Measured properties

Experiment gives ICl3 (298 K) a standard entropy of 167.4 J/(mol K).